Measured properties

- Y2WO6 (ε (high-temperature form)): unit cell (experimental) a = 8.591 Å, b = 20.84 Å, c = 5.233 Å
- Cu3Al (film, β1' ordered martensite, orthorhombic oP8, phase in Cu-Al-Fe coating, with minor Fe and Mn): unit cell (experimental) a = 4.49 Å, b = 5.19 Å